Laboratory data

compound & method & elastic constant C44 [GPa] \\
\hline
KBr (773 K) & experiment & 4.42 \\
NH4LiSO4 (II, 305.15 K) & experiment & 15.38 \\
Si (Fd-3m, diamond, pure) & experiment & 79.6 \\
Bi12GeO20 (cubic, 298 K) & experiment & 24.9 \\
AgCl & experiment & 6.22 \\
K2Pt(CN)4Br0.3(H2O)3 (first sound, protonated, tetragonal, 90 K) & experiment & 6.75 \\
Cu (300 K) & experiment & 75.38 \\
LiF (1023 K) & experiment & 48.7 \\
Nb (300 K) & experiment & 28.5 \\
CoO (298 K) & experiment & 83 \\
H2O (hexagonal ice) & experiment & 3.19 \\
GaAs (298 K) & experiment & 59.44 \\
Mo (293 K) & experiment & 110 \\
KCl (298 K) & experiment & 6.31 \\
Nd (P63/mmc, α-La type (dhcp)) & experiment & 15 \\
SiO2 (quartz, trigonal, 298 K) & experiment & 58.2 \\
Ag0.3Zn0.7 (P63/mmc, hcp) & experiment & 41 \\
KBr (adiabatic) & experiment & 5.05 \\
K (Im-3m, bcc, 4.2 K) & experiment & 2.86 \\
CaCO3 (calcite, 298 K) & experiment & 33.5 \\
MnO (Fm-3m, manganosite, 298 K) & experiment & 78.1 \\
Mg1.84Fe0.15SiO4 (olivine) & experiment & 63.8 \\
Al (cubic, adiabatic, 298 K) & experiment & 28 \\
Mg & experiment & 18.7 \\
GaAs (F-43m, cubic ZnS structure) & experiment & 59.2 \\
Si (diamond cubic, p-type, 410 ohm cm, 298 K) & experiment & 79.6 \\
Fe (α) & experiment & 116.4 \\
ZnTe (cubic, 298 K) & experiment & 31.1 \\
MgO(Al2O3)2.61 (spinel) & experiment & 158 \\
CsI & experiment & 6.31 \\
Ca (Fm-3m, α (Cu type, fcc)) & experiment & 14 \\
Al (fcc, adiabatic, 300 K) & experiment & 28.21 \\